In the laboratory, Cr (Im-3m, bcc, adiabatic, 77 K) shows an elastic constant C44 of 103 GPa.
In the laboratory, GaSb (F-43m, ZnS type, adiabatic) shows an elastic constant C44 of 43.2 GPa.
According to lab measurements, HgSe (298 K) has an elastic constant C44 of 22 GPa.
In the laboratory, LiH (natural Li isotopes, adiabatic, 298 K) shows an elastic constant C44 of 46.04 GPa.
According to lab measurements, MgAl2O4 (cubic, 298 K) has an elastic constant C44 of 154.8 GPa.
According to lab measurements, CaF2 (473 K) has an elastic constant C44 of 32.05 GPa.
According to lab measurements, GdB6 (200 K) has an elastic constant C44 of 42 GPa.
In the laboratory, Pu0.967Ga0.033 (Fm-3m, δ (fcc), δ-Pu stabilised with 1 wt% Ga, 300 K) shows an elastic constant C44 of 33.59 GPa.
According to lab measurements, Ag3AsS3 (R3c, proustite) has an elastic constant C44 of 9.12 GPa.
In the laboratory, Cu0.55Zn0.45 (β) shows an elastic constant C44 of 74.4 GPa.
In the laboratory, Ni (298 K) shows an elastic constant C44 of 121.3 GPa.
According to lab measurements, Ga (orthorhombic, adiabatic, 273 K) has an elastic constant C44 of 34.2 GPa.
According to lab measurements, Au (Fm-3m, fcc, 298 K) has an elastic constant C44 of 42 GPa.
According to lab measurements, Fe (extrapolated to 0 K, 0 K) has an elastic constant C44 of 121.9 GPa.
According to lab measurements, Ni3Al (cubic) has an elastic constant C44 of 125.8 GPa.
According to lab measurements, Ag has an elastic constant C44 of 43.7 GPa.
According to lab measurements, NH4H2AsO4 (293 K) has an elastic constant C44 of 6.69 GPa.
In the laboratory, KF (Fm-3m, NaCl structure, adiabatic, 298 K) shows an elastic constant C44 of 12.5 GPa.
In the laboratory, C (Fd-3m, diamond, 298 K) shows an elastic constant C44 of 578 GPa.
According to lab measurements, NiAl (Pm-3m, B2, 298 K) has an elastic constant C44 of 112 GPa.
In the laboratory, TlCl0.7Br0.3 (cubic, 298 K) shows an elastic constant C44 of 7.23 GPa.
According to lab measurements, W (adiabatic, 298 K) has an elastic constant C44 of 161 GPa.
In the laboratory, ZrC (Fm-3m, rock salt) shows an elastic constant C44 of 151 GPa.
According to lab measurements, Pd (extrapolated to 0 K from 4.2-300 K data, 0 K) has an elastic constant C44 of 71.2 GPa.